Measured properties

- Ho (paramagnetic to helical antiferromagnetic): Néel temperature (experimental) 132 K
- GdMnO3 (ordering of Mn3+ moments): Néel temperature (experimental) 40 K
- FeO (face-centred cubic): Néel temperature (experimental) 185 K
- GdBa2Cu3O6.5 (rare-earth sublattice ordering, for Gd): Néel temperature (experimental) 2.24 K